Measured properties

Experiment gives Ti0.47V0.53 (Im-3m, bcc, 300 K) an elastic constant C11 of 177.3 GPa.
Experiment gives NaAlSi3O8 (low albite, triclinic; x2 parallel to b, x1 perpendicular to b and c) an elastic constant C11 of 69.1 GPa.